Measured properties

| formula | elastic constant C12 [GPa], experimental |
|---|---|
| NiO (Fm-3m, NaCl-type, 296 K) | 125 |
| Ag (Fm-3m, fcc, 300 K) | 94 |
| GaP (cubic) | 62.5 |
| CdTe (77 K) | 38.4 |
| Si0.50Ge0.50 (film, 80 A epitaxial film on Si(100), 298 K) | 54.7 |
| MgSiO3 (orthorhombic perovskite) | 114 |
| Al2O3 (α) | 163.6 |
| NbO2 (tetragonal, 293 K) | 93 |
| EuTe (Fm-3m, 77.6 K) | 6.7 |
| Cr (adiabatic, 77 K) | 89.6 |
| CaSO4(H2O)2 (gypsum, 298 K) | 37.9 |
| PbS | 33.3 |
| Ba8Ga16Ge30 (298 K) | 39 |
| LiAlSi2O6 (spodumene, 298 K) | 88 |
| RbBr (300 K) | 4.672 |
| Fe (adiabatic, 298 K) | 135 |
| Al (293 K) | 62.6 |
| LiF (298 K) | 43 |
| Sr4KLiNb10O30 (tetragonal, 293 K) | 110 |
| C (cubic covalent crystal) | 125 |
| U (alpha, 293 K) | 46.22 |
| Y2O3 (cubic) | 112 |
| NH4H2PO4 (tetragonal, 293 K) | 4 |
| Ni (298 K) | 154.9 |